composition, source, core-level binding energy [eV]
"U (4d3/2, for U)", measured, 778